YBa2Cu3O7 (Y-123, optimally p-doped) | lab-measured | superconducting temperature 92 K
C0.1Si0.9V3 (Pm-3n, A15) | lab-measured | superconducting temperature 16 K
Tl1.73Ba2Ca0.9Y0.1Cu2O7.51 (tetragonal, as-quenched, prepared in sealed gold tube) | lab-measured | superconducting temperature 82 K
TiN (Fm-3m, NaCl type) | lab-measured | superconducting temperature 5.5 K
Li0.06ZrNCl (powder, YOF type) | lab-measured | superconducting temperature 15 K
La0.9Y0.1Co2B2 (I4/mmm, polycrystal, ThCr2Si2 type) | lab-measured | superconducting temperature 4.4 K
Pt0.02U0.98 (β) | lab-measured | superconducting temperature 0.87 K
DyBa2Cu3O7 (oxygen deficient (O7-x)) | lab-measured | superconducting temperature 95 K
LuRh2 (Fd-3m, C15) | lab-measured | superconducting temperature 1.3 K
GdBa2Cu3O7 (onset; nominal O7) | lab-measured | superconducting temperature 94 K
Tl0.64Pb0.2Bi0.16Sr2Ca2Cu3O9 (ceramic, 1223, zero resistance, nominal Tl:Pb:Bi ratio) | lab-measured | superconducting temperature 120 K
Tl2Ba2CaCu2O8 (ceramic, 2212, second phase in multiphase sample) | lab-measured | superconducting temperature 100 K
PbMo6Se8 | lab-measured | superconducting temperature 3.8 K
YBa2Cu3O6.95 (optimal Tc, nominal oxygen content) | lab-measured | superconducting temperature 93 K
Mo6Se8 (grown by Cl transport, Cl-doped) | lab-measured | superconducting temperature 6.2 K
La1.8Ca0.2CuO4 (transition onset; nominal O4) | lab-measured | superconducting temperature 22 K
Bi2Sr2Ca2Cu3O10 (film, 2223, zero resistance, 2223 as dominant phase) | lab-measured | superconducting temperature 105 K
Ta0.3Nb0.3Zr0.1333Hf0.1333Ti0.1333 (Im-3m, bcc) | lab-measured | superconducting temperature 7.6 K
Bi2Sr2CaCu2O8 (BSCCO 2212) | lab-measured | superconducting temperature 95 K
Bi2Sr2Ca2Cu3O10 (Bi-2223, tetragonal layered perovskite) | lab-measured | superconducting temperature 108 K
La1.8Ca0.2CuO4 (onset, nominal oxygen content) | lab-measured | superconducting temperature 22 K
Bi (amorphous, film, approximate; vapour-deposited at liquid helium temperature) | lab-measured | superconducting temperature 6 K
Pd7P3 (complex, low temperature) | lab-measured | superconducting temperature 0.7 K
NbSe2 (P63/mmc, 2H, exfoliated thin crystal on SiO2/Si) | lab-measured | superconducting temperature 7.1 K
Lu3Ru4Ge13 (Pr3Rh4Sn13 type, cP40) | lab-measured | superconducting temperature 2.3 K
LaFePO | lab-measured | superconducting temperature 7 K
SnTaV2 | lab-measured | superconducting temperature 2.8 K
Bi1.5Pb0.5Sr2Ca2Cu3O10 (ceramic, high-Tc phase, pseudotetragonal, zero-resistance offset, nominal composition, oxygen content not determined) | lab-measured | superconducting temperature 105 K
OsTa | lab-measured | superconducting temperature 1.9 K
Tl2Ba2Ca3Cu4O12 (2234, onset) | lab-measured | superconducting temperature 116 K
YRu2 (P63/mmc, hexagonal Laves, MgZn2 type) | lab-measured | superconducting temperature 1.5 K
H0.1Nb0.9 (body-centred cubic) | lab-measured | superconducting temperature 7.4 K